Measured properties

UO2 (face-centred cubic, theoretical (X-ray) density, 298 K) | measured | density 10.97 g/cm³
KAlSi3O8 (potassium feldspar) | measured | density 2.55 g/cm³
Ti (polycrystal, commercially pure, annealed) | measured | density 4.54 g/cm³
AgBa4Ga5As8 (orthorhombic, calculated from X-ray cell) | measured | density 5.679 g/cm³
BeAl2O4 (chrysoberyl, from specific gravity of mineral) | measured | density 3.7 g/cm³
YAlO3 (Ce-doped) | measured | density 5.35 g/cm³
Se (grey, 293 K) | measured | density 4.82 g/cm³
CaTiO3 (perovskite, specific gravity) | measured | density 4.01 g/cm³
CaCO3 (Pnma, aragonite, calculated from X-ray cell) | measured | density 2.93 g/cm³
Pt (293 K) | measured | density 21.5 g/cm³
Sr(ReO4)2(H2O)2 | measured | density 4.82 g/cm³
Se (α-Se8, monoclinic) | measured | density 4.4 g/cm³
NaAlSi2O6 (C2/c, jadeite, C-centered clinopyroxene, from unit cell) | measured | density 3.341 g/cm³
HgS (hexagonal (distorted NaCl)) | measured | density 8.1 g/cm³
HgS (β, cubic) | measured | density 7.73 g/cm³
TiB2 (ceramic, commercial pressure-assisted densified) | measured | density 4.52 g/cm³
Li (cubic, 298 K) | measured | density 0.532 g/cm³
LiCoO2 | measured | density 5.05 g/cm³
NaSr(BO3) (P21/c, powder, X-ray density) | measured | density 3.824 g/cm³
TiO2 (P42/mnm, rutile, given as specific gravity, natural mineral) | measured | density 4.2 g/cm³
CrB2 (theoretical density) | measured | density 5.2 g/cm³
PbI2 (P-3m1, C6) | measured | density 6.16 g/cm³
PbI2 (2H) | measured | density 6.16 g/cm³
RbClO4 (orthorhombic) | measured | density 3.014 g/cm³